compound & method & melting point [K] \\
\hline
AlP & experiment & 2823 \\
CdI2 (layer structure) & experiment & 660 \\
KAlSi3O8 (metastable congruent melting) & experiment & 1473 \\
Yb (gamma) & experiment & 1092 \\
RbCl & experiment & 995 \\
TiO2 & experiment & 2106 \\
Yb4Si3O12 & experiment & 2195 \\
Cs2O (in N2) & experiment & 763 \\
ZnIn2Te4 & experiment & 1075 \\
CuFeS2 (I-42d, chalcopyrite) & experiment & 1150 \\
NO (solid) & experiment & 109.64 \\
MgNi2 (congruent) & experiment & 1423 \\
UN & experiment & 3035 \\
Xe (solid, at 760 Torr) & experiment & 161.3 \\
HgCl2 & experiment & 553.2 \\
NH4NO3 (I) & experiment & 441 \\